Measured properties

composition	piezoelectric coefficient d15 (experimental) [pC/N]
LiNbO3 (R3c, congruent composition)	65
AlN (P63mc, wurtzite, 298 K)	4
BaTiO3 (ceramic, poled, typical value)	270
BaTiO3 (ceramic, poled)	245
Pb2KNb5O15 (orthorhombic tungsten bronze, approximate)	470
ZnO (hexagonal, 298 K)	-12